Reported measurements

In the laboratory, ZnO (hexagonal, 298 K) shows a band gap of 3.37 eV. According to lab measurements, SnSe (Pnma, layered orthorhombic, 298 K) has a band gap of 0.86 eV. According to lab measurements, As2O3 has a band gap of 4.0 eV. According to lab measurements, Bi2Te3 (hexagonal layered) has a band gap of 0.16 eV. According to lab measurements, Al2O3 (film, ALD film on GaAs, O 1s energy loss) has a band gap of 6.67 eV. In the laboratory, Si (Fd-3m, diamond, 0 K) shows a band gap of 1.17 eV. According to lab measurements, SiC (P63mc, 2H, 2 to 8 K) has a band gap of 3.3 eV. In the laboratory, MgO (magnesia) shows a band gap of 7.8 eV. In the laboratory, HgS shows a band gap of 2.0 eV. According to lab measurements, SrGa2S4 (Fddd, orthorhombic) has a band gap of 4.4 eV. According to lab measurements, PbSe (film, direct, epitaxial film strained by substrate, magnetoabsorption, 77 K) has a band gap of 0.16 eV. According to lab measurements, ZnTe (F-43m, zincblende, 0 K) has a band gap of 2.39 eV. In the laboratory, Mg2Sn (Fm-3m, antifluorite) shows a band gap of 0.32 eV. In the laboratory, PbSe (direct) shows a band gap of 0.29 eV. In the laboratory, SrTb2S4 (orthorhombic) shows a band gap of 2.88 eV. In the laboratory, GaSb (F-43m, zincblende, direct, bulk, optical absorption, 298 K) shows a band gap of 0.71 eV. According to lab measurements, SbSI (indirect, microrods) has a band gap of 1.84 eV. In the laboratory, Si (n-type) shows a band gap of 1.12 eV. In the laboratory, NaCl shows a band gap of 8.81 eV. In the laboratory, SiC (F-43m, 3C, 300 K) shows a band gap of 2.35 eV. According to lab measurements, Ga2O3 (C2/m, β, 298 K) has a band gap of 4.8 eV. According to lab measurements, AlSb (F-43m, zincblende, indirect, cryogenic temperature) has a band gap of 1.69 eV. According to lab measurements, SrTiO3 (Pm-3m, cubic perovskite) has a band gap of 3.22 eV. In the laboratory, ZnSnAs2 shows a band gap of 0.73 eV. According to lab measurements, Ga0.68Al0.32As (direct, Schottky barrier photoresponse, 300 K) has a band gap of 1.82 eV. According to lab measurements, TiO2 (I41/amd, anatase) has a band gap of 3.18 eV. In the laboratory, Si3N4 (amorphous, film, approximate, nominal composition SiNx) shows a band gap of 5.3 eV. According to lab measurements, Bi0.79Sb0.21 (thermal gap, from low-temperature resistance, resistance vs temperature) has a band gap of 0.01 eV. In the laboratory, CdS (P63mc, wurtzite, 77 K) shows a band gap of 2.57 eV. In the laboratory, CuBi2O4 shows a band gap of 1.48 eV. In the laboratory, EuTe (Fm-3m, 4f-5d, optical spectroscopy, 1.7 K) shows a band gap of 2.06 eV. In the laboratory, CdGeP2 (chalcopyrite) shows a band gap of 1.8 eV.